Reported measurements

Si (float-zone, He-implanted, for Si) by measurement -> interstitial migration energy 0.078 eV
Fe (carbon interstitial migration, for C) by measurement -> interstitial migration energy 0.86 eV
AgCl (noncollinear interstitialcy, for Ag, 573 to 713 K) by measurement -> interstitial migration energy 0.13 eV
Zr (α (hcp), self-interstitial, for Zr) by measurement -> interstitial migration energy 0.26 eV
C (diamond, for C) by measurement -> interstitial migration energy 1.68 eV
Ni (recovery stage I_E, approximate value, for Ni) by measurement -> interstitial migration energy 0.14 eV
Ni (fcc, self-interstitial, for Ni) by measurement -> interstitial migration energy 0.15 eV
Si (approximate value, for Si) by measurement -> interstitial migration energy 0.08 eV
BaF2 (Fm-3m, fluorite, for F) by measurement -> interstitial migration energy 0.75 eV
Si (hydrogen diffusing as protons, boron-doped, for H) by measurement -> interstitial migration energy 0.5 eV
AgBr (enthalpy, collinear interstitialcy jump, for Ag) by measurement -> interstitial migration energy 0.042 eV
Pt (for Pt) by measurement -> interstitial migration energy 0.063 eV